When PbO (at 589 nm, massicot, greatest principal value) is measured, the refractive index is 2.71.

When SiO2 (amorphous, fused silica, infrared, near transmission peak) is measured, the refractive index is 1.43.

When MgAl2O4 (at 546.07 nm, spinel) is measured, the refractive index is 1.719.

Researchers measured CaF2 (at 3800 nm) and found that its refractive index is 1.411.

When ZnTe (at 830 nm, 298 K) is measured, the refractive index is 2.84.

When NaH (Fm-3m, at 589 nm, B1) is measured, the refractive index is 1.47.

Researchers measured NaPO3 (at 589 nm, α, made by dehydrating NaH2PO4 dihydrate, greatest principal value) and found that its refractive index is 1.486.

Researchers measured NaCl (at 700 nm) and found that its refractive index is 1.5388.

When AlAs (at 900 nm) is measured, the refractive index is 3.

When Ag (film, at 10000 nm, thick annealed film) is measured, the refractive index is 10.69.

Researchers measured PbF2 (Fm-3m, at 589 nm, CaF2 type) and found that its refractive index is 1.767.

Researchers measured LiIO3 (at 1064 nm, hexagonal, in the basal plane) and found that its refractive index is 1.85.

Researchers measured BaAl12O19 (at 589 nm, β-alumina, least principal value) and found that its refractive index is 1.694.

Researchers measured ZnSe (at 490 nm) and found that its refractive index is 2.8.

Researchers measured LiF (at 9790 nm, 291 K) and found that its refractive index is 1.109.

When C (at 226.5 nm, diamond, type IIA) is measured, the refractive index is 2.7151.

Researchers measured K2CrO4 (at 589 nm, least principal value) and found that its refractive index is 1.709.

When TiO2 (in the visible) is measured, the refractive index is 2.7.

When KH2PO4 (at 355 nm, along c, 298 K) is measured, the refractive index is 1.4858.

When SiO2 (amorphous, film, thermally grown on silicon) is measured, the refractive index is 1.458.

Researchers measured RbCl (long-wavelength limit, n infinity) and found that its refractive index is 1.472.

Researchers measured InAs (F-43m, zinc blende) and found that its refractive index is 3.25.

Researchers measured Ca(UO2)2(AsO4)2(H2O)8 (at 589 nm, uranospinite, rhombic variety, greatest principal value) and found that its refractive index is 1.587.

Researchers measured U6O17(H2O)10 (at 589 nm, ianthinite, middle principal value) and found that its refractive index is 1.91.

When CaSi2Al2O8 (at 589 nm, least principal value) is measured, the refractive index is 1.576.

Researchers measured KCa4FSi8O20(H2O)8 (at 589 nm, apophyllite, optically positive sample, in the basal plane) and found that its refractive index is 1.535.

When CaCO3 (R-3c, at 431 nm, calcite, along c) is measured, the refractive index is 1.5.

When ZnS (at 5000 nm) is measured, the refractive index is 2.22.

When TiO2 (P42/mnm, rutile, visible, in the basal plane) is measured, the refractive index is 2.6158.

When LiNbO3 (at 1550 nm, along c) is measured, the refractive index is 2.1376.

Researchers measured SiO2 (amorphous, film, CVD from SiCl2H2 + N2O at 900 °C) and found that its refractive index is 1.46.

Researchers measured Al2.25Si0.75O4.875 (Pbam, at 589 nm, mullite (3:2), middle principal value) and found that its refractive index is 1.644.